Measured properties

Co0.807Zn0.193 (solid solution at solubility limit, 21 wt% Zn) | measured | Curie temperature 745 °C
Co0.4Zn0.6Fe2O4 (Fd-3m, powder, spinel, M-T curve in 0.05 T) | measured | Curie temperature 127 °C
Fe73.5Al26.5 (Fm-3m, D0_3, approximate, extrapolated from the D0_3 range on heating) | measured | Curie temperature 530 °C
Fe3O4 (inverse spinel) | measured | Curie temperature 575 °C
Fe0.942Si0.058 (3 wt% Si, grain-oriented sheet) | measured | Curie temperature 750 °C
MnAs (P63/mmc, NiAs type, first-order transition) | measured | Curie temperature 45 °C
Mn0.56Zn0.49Fe1.95O4.04 | measured | Curie temperature 83.1 °C
Ni0.9805Si0.0195 (solid solution) | measured | Curie temperature 306 °C
Ni0.49Fe0.51 (approximate composition, typical value) | measured | Curie temperature 520 °C
Fe71Ni7Pr16B6 (amorphous, melt-spun ribbon, before crystallization) | measured | Curie temperature 178 °C
Mn0.56Zn0.49Fe1.95O4.05 | measured | Curie temperature 70.5 °C
NiMnO3 (ilmenite) | measured | Curie temperature 164 °C